composition	density (lab-measured) [g/cm³]
Pb (polycrystal, hard rolled, commercial)	11.4
CuPb13Sb7S24 (meneghinite, orthorhombic, calculated from X-ray cell)	6.391
Si (crystalline)	2.33
YN	5.9
GeBi8Te13 (trigonal, from X-ray cell)	7.795
SiO2 (low-temperature quartz)	2.65
Bi2Te3 (R-3m, rhombohedral)	7.7
Be2(OH)BO3 (Pbca, hambergite)	2.359
NiAl (ordered)	5.86
Ge0.1Se0.9 (amorphous)	4.33
Fe2(TeO3)3(H2O)2 (emmonsite, given as specific gravity)	4.52
Mn3O4 (hausmannite)	4.83
Ag3SbS3 (pyrargyrite, natural mineral, specific gravity)	5.76
Ag0.4Cu1.6Se (Fm-3m, FCC, 673 K)	7.211
Na3Nd(BO3)2 (P21/c, monoclinic)	3.7
NiPtBr6(H2O)6 (given as specific gravity)	3.715
CeSi2	5.41
NaAlSi2O6(H2O) (Ia-3d, analcite, 298 K)	2.258
(SiO2)3H2O (silhydrite)	2.141
GeSnS3 (monoclinic, calculated from X-ray cell)	3.879
AgPbSbS3 (freieslebenite)	6.3
BiNbO4	7.297
Pu (α-Pu)	19.8
UO2 (cubic, 298 K)	10.97
Ce (298 K)	6.67
BaIrO3 (C2/c, 6H, crystallographic density)	9.17
CaHAsO4 (P-1, weilite)	3.5
B4C (ceramic, true density)	2.52
Ho2S3 (monoclinic)	6.07
Zn2(PO4)(OH) (P-1, tarbuttite, measured specific gravity)	4.12
NiCl2	3.544
Sb2Te3 (300 K)	6.5